Values from experiment

Measurements on Cu (for Ga) yield an activation energy of diffusion of 45.9 kcal/mol.